Measured properties

## VC0.84 (Fm-3m, NaCl structure, maximum over indenter orientations and crystal faces)
Experimental results
Knoop hardness: 26 GPa

## Ni (Fm-3m, fcc, maximum over indenter orientations and crystal faces)
Experimental results
Knoop hardness: 1.15 GPa

## ThO2 (cubic)
Experimental results
Knoop hardness: 6.4 GPa

## SiC (ceramic, 300 g load, HIPed, B and C sintering additives, 298 K)
Experimental results
Knoop hardness: 24 GPa